Consider SrBi2Ta2O9, which has a bandgap of 4.0 eV.

Another example is SrBi2O6, with a bandgap of 1.93 eV.